Laboratory data

Q: What Néel temperature has been measured for K2CoF4?
A: 107.72 K.

Q: What Néel temperature has been measured for CeIr(In0.925Cd0.075)5 (powder, approximate, inhomogeneous antiferromagnetic order)?
A: 2.3 K.

Task: give the experimental result for CrAs (Pnma, polycrystal, MnP type, first-order transition to incommensurate double-helical order).
Answer: Néel temperature 270 K

Task: give the experimental result for PrBa2Cu3O7 (plane Cu2 spin ordering).
Answer: Néel temperature 280 K

Q: What Néel temperature has been measured for Mn(IO3)2 (slightly canted, weak ferromagnetic moment)?
A: 6.5 K.

Q: What Néel temperature has been measured for CuFeS2 (I-42d, chalcopyrite, approximate)?
A: 800 K.

Q: What Néel temperature has been measured for Li4FeSbO6 (C2/m, approximate, in 0.1 T)?
A: 3.6 K.

Task: give the experimental result for Pr1.875Ce0.125CuO4.
Answer: Néel temperature 120 K

Task: give the experimental result for CeFeAsO (Cmme, polycrystal, orthorhombic, Fe sublattice, spin-density wave).
Answer: Néel temperature 140 K

Task: give the experimental result for Mn (cubic).
Answer: Néel temperature 96 K

Q: What Néel temperature has been measured for Ho0.95Tb0.05 (onset of helical order)?
A: 138 K.

Q: What Néel temperature has been measured for PrTiO3 (perovskite)?
A: 120 K.